Values from experiment

## HgTe (F-43m, zincblende, 77 K)
Experimental results
gap (negative if inverted): -0.25 eV

## HgSe (0 K)
Experimental results
gap (negative if inverted): -0.24 eV

## HgSe (approximate, inverted gap)
Experimental results
gap (negative if inverted): -0.3 eV

## HgSe (F-43m, zincblende, 80 K)
Experimental results
gap (negative if inverted): -0.2 eV